{"formula": "Mn3(BO3)2 (jimboite)", "source": "experimental", "unit cell": "a = 5.663 Å, b = 8.714 Å, c = 4.651 Å"}
{"formula": "CaTiSiO5 (sphene, monoclinic)", "source": "experimental", "unit cell": "a = 7.07 Å, b = 8.72 Å, c = 6.56 Å"}
{"formula": "FePb3Sn4Sb2S14 (cylindrite, pseudo-tetragonal slab of incommensurate triclinic layer structure)", "source": "experimental", "unit cell": "a = 11.73 Å, b = 5.79 Å, c = 5.81 Å"}
{"formula": "Br (orthorhombic)", "source": "experimental", "unit cell": "a = 4.489 Å, b = 6.683 Å, c = 8.737 Å"}
{"formula": "MnO (NaCl type)", "source": "experimental", "unit cell": "a = 4.45 Å"}
{"formula": "FeSe2 (marcasite, weighted average of three crystals, 148.4 K)", "source": "experimental", "unit cell": "a = 4.789 Å, b = 5.777 Å, c = 3.579 Å"}
{"formula": "ZnFe2O4 (Fd-3m, powder, spinel)", "source": "experimental", "unit cell": "a = 8.441 Å"}
{"formula": "Er6Cu8Ge8 (Cu8Gd6Ge8 type)", "source": "experimental", "unit cell": "a = 13.79 Å, b = 6.617 Å, c = 4.153 Å"}
{"formula": "Na7.6(NO3)1.6(H2O)2Al6Si6O24 (P63, cancrinite type)", "source": "experimental", "unit cell": "a = 12.668 Å, c = 5.166 Å"}
{"formula": "Ce (Im-3m, bcc, high-temperature form, above 730 C)", "source": "experimental", "unit cell": "a = 4.12 Å"}
{"formula": "Cu0.5Fe0.7Rh1.8S4 (spinel)", "source": "experimental", "unit cell": "a = 9.83 Å"}
{"formula": "BaSi2O5 (sanbornite)", "source": "experimental", "unit cell": "a = 13.53 Å, b = 7.69 Å, c = 4.63 Å"}